Experiment gives La0.6Eu0.1Ba0.3MnO3 (polycrystal) a Curie temperature of 270 K.

Experiment gives Ho (ferromagnetic to antiferromagnetic transition, not to paramagnetic) a Curie temperature of 20 K.

Experiments find that Ho0.95Tb0.05 (helix to probably tilted ferromagnet) has a Curie temperature of 16 K.

Experiments find that La0.85Ba0.15MnO3 has a Curie temperature of 230 K.

Experiment gives La0.7Sr0.3MnO3 (polycrystal, perovskite) a Curie temperature of 369 K.

Experiments find that NaFe4Sb12 (Im-3, filled skutterudite) has a Curie temperature of 85 K.

Experiment gives La0.3Eu0.4Ba0.3MnO3 (R-3c, polycrystal, rhombohedral) a Curie temperature of 99 K.

Experiment gives Fe0.84Cr0.16 (Im-3m, ferrite (bcc)) a Curie temperature of 975 K.

Experiments find that MnBi (P63/mmc, NiAs type, low-temperature phase, first-order transition, 15 K hysteresis) has a Curie temperature of 628 K.

Experiment gives La0.315Dy0.185Sr0.5CoO3 (rhombohedral perovskite) a Curie temperature of 200 K.

Experiment gives NiCr2O4 (I41/amd, tetragonally distorted spinel (hausmannite type)) a Curie temperature of 65 K.

Experiment gives Nd2Co7B3 (P6/mmm) a Curie temperature of 330 K.

Experiments find that Li0.42Mg0.23Fe2.35O4 (powder, spinel) has a Curie temperature of 900 K.

Experiment gives EuO (Fm-3m, rock-salt, undoped) a Curie temperature of 69.3 K.

Experiments find that YbTiO3 (Pnma) has a Curie temperature of 41 K.

Experiment gives Dy(BrO3)3(H2O)9 (P63/mmc) a Curie temperature of 0.17 K.

Experiments find that Gd2Co17 (R-3m, rhombohedral Th2Zn17 type) has a Curie temperature of 1213 K.

Experiments find that Mn2.6Ga (tetragonal, high-temperature magnetic transition) has a Curie temperature of 771 K.

Experiments find that FeNi3 (Fm-3m, disordered fcc, disordered) has a Curie temperature of 871 K.

Experiment gives Co2FeAl a Curie temperature of 1170 K.

Experiment gives Sc2FeRh5B2 a Curie temperature of 450 K.

Experiments find that La0.67Ca0.33MnO3 (perovskite) has a Curie temperature of 275 K.

Experiments find that Dy (hexagonal, ferromagnetic to helical antiferromagnetic) has a Curie temperature of 90 K.

Experiments find that NiSnF6(H2O)6 (R-3) has a Curie temperature of 0.164 K.

Experiments find that La0.65Ca0.15Na0.2MnO3 has a Curie temperature of 315 K.

Experiment gives BaAl4Fe8O19 a Curie temperature of 514 K.

Experiment gives Ca2FeMoO6 (ordered perovskite, ferrimagnetic Néel temperature) a Curie temperature of 398 K.

Experiment gives Co(ReO4)2 (P-3m1, powder) a Curie temperature of 4.7 K.

Experiment gives ErAl1.90Ni0.10 a Curie temperature of 33 K.

Experiment gives Mn0.33NbSe2 (weak ferromagnetism) a Curie temperature of 22 K.

Experiment gives YFe0.9Al0.1O3 (weak ferromagnet (canted antiferromagnet)) a Curie temperature of 590 K.

Experiments find that Fe2O3 (maghemite (γ), bulk, ferrimagnetic) has a Curie temperature of 860 K.